Experiments find that NaBr (240 K) has a density of 3.225 g/cm³.
Experiments find that B (polycrystal, β-tetragonal) has a density of 2.364 g/cm³.
Experiment gives SiO2 (melanophlogite (cubic), 293 K) a density of 2.05 g/cm³.
Experiment gives CdS (F-43m, zinc blende) a density of 4.82 g/cm³.
Experiments find that HgIn2Se4 (I-4, defect chalcopyrite) has a density of 6.3 g/cm³.
Experiment gives SiO2 (Fe2N type) a density of 4.26 g/cm³.
Experiments find that U (depleted uranium) has a density of 18.9 g/cm³.
Experiments find that KNO3 (298 K) has a density of 2.09 g/cm³.
Experiments find that LiInS2 (as-grown, yellowish) has a density of 3.52 g/cm³.
Experiment gives Na2Fe5(Si8O22)(OH)2 (riebeckite) a density of 3.3 g/cm³.
Experiment gives CaMgSi2O6 (diopside, violet-blue variety violane) a density of 3.29 g/cm³.
Experiment gives Mn2P a density of 6.32 g/cm³.
Experiments find that Ti (Im-3m, β, 1173 K) has a density of 4.4 g/cm³.
Experiments find that Y2O3 (body-centred cubic) has a density of 5 g/cm³.
Experiments find that Au0.693Cu0.307 (21 karat alloy, converted from wt%) has a density of 16.7 g/cm³.
Experiments find that (NH4)2OsCl6 (Fm-3m, cubic) has a density of 2.93 g/cm³.
Experiments find that TiC (Fm-3m, NaCl type, theoretical density from lattice constant, 298 K) has a density of 4.944 g/cm³.
Experiment gives MnZnSb (P4/nmm, ZrSiSe type, refined occupancies Mn 0.889, Zn 0.942) a density of 7.11 g/cm³.
Experiment gives MgSeO4(H2O)6 a density of 1.928 g/cm³.
Experiments find that K2Hg3Sn2S8 (α, orthorhombic, calculated from X-ray cell) has a density of 4.816 g/cm³.
Experiments find that La3Ta0.5Ga5.5O14 (langasite type, 298 K) has a density of 6.12 g/cm³.
Experiments find that ZrN (Fm-3m, rocksalt, X-ray density) has a density of 7.3 g/cm³.
Experiment gives ZnAl2O4 (gahnite, given as specific gravity) a density of 4.62 g/cm³.
Experiment gives W2C (hexagonal (L'3)) a density of 17.34 g/cm³.